Experimental results

When CoPd (P4/mmm, film, L1_0) is measured, the magnetic order is ferromagnetic. When NiMn (ordered, alternate (001) Ni and Mn layers) is measured, the magnetic order is antiferromagnetic.